Laboratory data

Researchers measured HoH3 (for Ho) and found that its effective paramagnetic moment is 10.1 μB.
Researchers measured UO2 (for U, 298 K) and found that its effective paramagnetic moment is 3.2 μB.
When Co0.503Mg0.497Al2O4 (Fd-3m, spinel, sintered at 1100 C, quenched from 700 C, for Co) is measured, the effective paramagnetic moment is 4.31 μB.
Researchers measured K4Mn(CN)6(H2O)3 (low spin, for Mn) and found that its effective paramagnetic moment is 2.2 μB.